According to lab measurements, Ca2SiO4 (P21/c, at 589 nm, larnite, least principal value) has a refractive index of 1.707.